Values from experiment

According to lab measurements, CaO (relative to water at 25 C, possible slight surface hydration) has a density of 3.307 g/cm³.
According to lab measurements, BeAlSiO4(OH) (euclase, from specific gravity) has a density of 3.1 g/cm³.
In the laboratory, BaZrSi3O9 (P-6c2, bazirite, natural mineral) shows a density of 3.82 g/cm³.
In the laboratory, TiO2 (P42/mnm, rutile, 293 K) shows a density of 4.264 g/cm³.
According to lab measurements, BaAl2Si2O8(H2O) (P21, cymrite, measured specific gravity, natural mineral) has a density of 3.41 g/cm³.
According to lab measurements, (NH4)2SnBr6 (cubic, 298 K) has a density of 3.5 g/cm³.
According to lab measurements, PbS (galena, 298 K) has a density of 7.5 g/cm³.
According to lab measurements, ZrP (α) has a density of 5.43 g/cm³.
According to lab measurements, Re (298 K) has a density of 20.8 g/cm³.
According to lab measurements, Cu2GeS3 (high-temperature form) has a density of 4.45 g/cm³.
According to lab measurements, Cu (electrical conductor grade) has a density of 8.91 g/cm³.
According to lab measurements, C (graphite) has a density of 2.25 g/cm³.
According to lab measurements, NaNO2 has a density of 2.15 g/cm³.
In the laboratory, (NH4)2CrO4 (monoclinic) shows a density of 1.886 g/cm³.
In the laboratory, K2S5O6(H2O)1.5 shows a density of 2.11 g/cm³.
In the laboratory, TiSe2 (P-3m1) shows a density of 5.26 g/cm³.